Laboratory data

CaSO4(H2O)0.5 (β) by measurement -> formation enthalpy -376.1 kcal/mol
Pb2SiO4 (298 K) by measurement -> formation enthalpy -312.7 kcal/mol
K2S4 (298 K) by measurement -> formation enthalpy -113 kcal/mol
LiCl(NH3) by measurement -> formation enthalpy -121.1 kcal/mol
Mo2N (298.15 K) by measurement -> formation enthalpy -19.5 kcal/mol
YAs (Fm-3m, NaCl structure) by measurement -> formation enthalpy -77.4 kcal/mol
Gd(BrO3)3(H2O)9 (298 K) by measurement -> formation enthalpy -854.8 kcal/mol
P4O10 (hexagonal (H form), 298 K) by measurement -> formation enthalpy -713.2 kcal/mol
PtS2 (298 K) by measurement -> formation enthalpy -26.64 kcal/mol
Cr2N (298 K) by measurement -> formation enthalpy -26.3 kcal/mol
KClO4 (298.15 K) by measurement -> formation enthalpy -103.7 kcal/mol
Fe0.877S (pyrrhotite) by measurement -> formation enthalpy -25.2 kcal/mol
PbSO4 (298 K) by measurement -> formation enthalpy -219 kcal/mol
RbO2 (298 K) by measurement -> formation enthalpy -63.1 kcal/mol
Zn(NO3)2(H2O)1 (298.15 K) by measurement -> formation enthalpy -192.4 kcal/mol
Mg3Bi2 by measurement -> formation enthalpy -36.5 kcal/mol
PdS2 (298 K) by measurement -> formation enthalpy -18.7 kcal/mol
Ca(OH)2 by measurement -> formation enthalpy -229.1 kcal/mol
ReSi (P213, cubic) by measurement -> formation enthalpy -10.2 kcal/mol
BaHPO4 (precipitated) by measurement -> formation enthalpy -424.6 kcal/mol
Al2O3 by measurement -> formation enthalpy -399 kcal/mol
Mn3O4 (298 K) by measurement -> formation enthalpy -329.5 kcal/mol
ZrSi2 (Cmcm, C49, 298 K) by measurement -> formation enthalpy -36 kcal/mol
CaSiO3 (pseudowollastonite, 298 K) by measurement -> formation enthalpy -389.2 kcal/mol